Values from experiment

| formula | Néel temperature [K], experimental |
|---|---|
| ErMn12 (I4/mmm, ThMn12 type, ordering of Mn moments) | 87 |
| LaFeO3 (distorted perovskite) | 740 |
| FeO (Fm-3m, rock-salt) | 183 |
| Cu0.5Zn0.5Fe2O4 (annealed in oxygen) | 205 |
| TbVO4 (I41/amd, zircon) | 0.61 |
| CoF2 (P42/mnm, rutile, weighted mean of several measurement methods) | 40 |
| LaSr2Fe3O9 (approximate, with charge ordering) | 200 |
| NiO (Fm-3m, NaCl-type, approximate) | 524 |
| GdFeO3 (Fe3+ ordering, for Fe) | 678 |
| CuFeO2 (delafossite, onset of spin-density-wave order; four-sublattice antiferromagnetic below 11 K) | 14 |
| YbMnO3 (hexagonal) | 87 |
| CsNiBr3 (lower of two successive magnetic transitions (TN2)) | 12 |
| Pr (combined electronic and nuclear magnetic ordering) | 0.05 |
| ErOOH | 4.1 |
| PrMnO3 (lower transition N2) | 1.5 |
| KMn0.905Ni0.095F3 | 100 |
| YbAl0.93Fe0.07B4 (α) | 7.5 |